RbBr (Fm-3m, NaCl type, 298 K) by measurement -> elastic constant C44 3.8 GPa
Cr by measurement -> elastic constant C44 101 GPa
LiTaO3 (298 K) by measurement -> elastic constant C44 97 GPa
KC24 (stage 2) by measurement -> elastic constant C44 0.89 GPa
Cu (800 K) by measurement -> elastic constant C44 62 GPa
MgAl7O11.5 (Fd-3m, spinel, 298 K) by measurement -> elastic constant C44 156 GPa
Mo (isothermal, 293 K) by measurement -> elastic constant C44 110 GPa
ZnO (hexagonal) by measurement -> elastic constant C44 45 GPa
ZnS (hexagonal) by measurement -> elastic constant C44 29 GPa
AgBr (293 K) by measurement -> elastic constant C44 7.2 GPa
NaCl (450 K) by measurement -> elastic constant C44 12 GPa
BaF2 (300 K) by measurement -> elastic constant C44 26 GPa
InSb (298 K) by measurement -> elastic constant C44 30 GPa
Mg2SiO4 (forsterite, 700 K) by measurement -> elastic constant C44 62 GPa
Ni (cubic, magnetically saturated, 298 K) by measurement -> elastic constant C44 124 GPa
Cu0.892Al0.108 (α, adiabatic, 298 K) by measurement -> elastic constant C44 78 GPa
MgO (cubic) by measurement -> elastic constant C44 157 GPa
Al2O3 (sapphire, 298 K) by measurement -> elastic constant C44 147 GPa
Ag0.98Cd0.02 by measurement -> elastic constant C44 46 GPa
LiTaO3 (trigonal) by measurement -> elastic constant C44 97 GPa
CaCO3 (R-3c, calcite, 298 K) by measurement -> elastic constant C44 34 GPa
Gd3Ga5O12 (Ia-3d, garnet) by measurement -> elastic constant C44 90 GPa
Nb0.981W0.019 (Im-3m, bcc, 300 K) by measurement -> elastic constant C44 29 GPa
LiF (Fm-3m, NaCl type, adiabatic, 298 K) by measurement -> elastic constant C44 64 GPa